{"formula": "Zn (hcp)", "source": "lab-measured", "Debye temperature [K]": 309}
{"formula": "Al (Fm-3m, fcc, from low-temperature specific heat, calorimetric)", "source": "lab-measured", "Debye temperature [K]": 423}